Experiment gives Cd (along c, 293 K) a thermal conductivity of 83 W/(m K).
Experiments find that TiO2 (ceramic, corrected to zero porosity, 873 K) has a thermal conductivity of 3.6 W/(m K).
Experiment gives W (bcc, 2000 K) a thermal conductivity of 103 W/(m K).
Experiments find that Si3N4 (ceramic, sintered 1900 °C, annealed 1400 °C, MgSiN2 + Y2O3 additives, 298 K) has a thermal conductivity of 105 W/(m K).